Laboratory data

compound	hole mobility (experimental) [cm²/(V s)]
InP (intrinsic, 298 K)	180
CuI (F-43m, γ, zincblende)	110
GaAs (film, 7.1e+14 carriers per cm³, p-type, Mn-doped, MBE layer, highest reported, Hall, 77 K)	7200
CuCrO2 (film, p-type combustion-processed film, 180 C)	0.23
Cu2O (film, 1e+16 carriers per cm³, p-type, magnetron sputtered on PET at room temperature, 298 K)	20
GaAs0.98Sb0.02 (film, 1.3e+16 carriers per cm³, vapour-grown single-crystal epitaxial film, 300 K)	190
SiC (purest available material, drift, 300 K)	40
C (Fd-3m, diamond, lightly doped, 298 K)	1800
MoS2 (film, 3.1e+20 carriers per cm³, p-type, Nb-doped, CVD grown, 298 K)	8.5
GaSb (cubic, 300 K)	1400
GaAs (F-43m, zincblende, pure, 300 K)	400
PbS (298 K)	400